Experimental results

In the laboratory, Yb2S3 shows a density of 6.02 g/cm³.

In the laboratory, Al11(PO4)9(OH)6(H2O)38 (vashegyite, calculated from cell) shows a density of 1.934 g/cm³.

In the laboratory, BeO shows a density of 3.1 g/cm³.

According to lab measurements, AlN (P63mc, ceramic, wurtzite, technical-grade ceramic, approximate guide value) has a density of 3.2 g/cm³.

According to lab measurements, Mg3Si2O5(OH)4 (chrysotile) has a density of 2.5 g/cm³.

In the laboratory, C (Fd-3m, diamond, from specific gravity) shows a density of 3.52 g/cm³.

In the laboratory, SiO2 (quartz, amethyst variety) shows a density of 2.6 g/cm³.

According to lab measurements, CoPt (permanent-magnet alloy, 76.7 wt% Pt) has a density of 15.7 g/cm³.

According to lab measurements, Na2Mn(SO4)2(H2O)2 (P21/c) has a density of 2.752 g/cm³.

According to lab measurements, Rb (Im-3m, bcc) has a density of 1.63 g/cm³.

According to lab measurements, Si3N4 (β) has a density of 3.214 g/cm³.

In the laboratory, CaBe(PO4)F (P21/c, herderite) shows a density of 2.94 g/cm³.

According to lab measurements, Al2O3 (R-3c, alpha, whiskers) has a density of 3.97 g/cm³.

According to lab measurements, Pr (α, hexagonal, 293 K) has a density of 6.782 g/cm³.

According to lab measurements, Si3N4 (ceramic, sintered with oxide additives) has a density of 3.2 g/cm³.

In the laboratory, Ca2MgAl2BSi4O15(OH) (magnesioaxinite, triclinic) shows a density of 3.18 g/cm³.